Task: give the experimental result for Si (isotropic aggregate from single-crystal elastic constants).
Answer: Young's modulus 162.9 GPa

Task: give the experimental result for In (body-centred tetragonal, 293 K).
Answer: Young's modulus 10.6 GPa

Q: What Young's modulus has been measured for V (Im-3m, bcc, 298 K)?
A: 128 GPa.

Q: What Young's modulus has been measured for Au (film, in-plane, polycrystalline with slight {100} texture, mean of 22 microbridges)?
A: 66.2 GPa.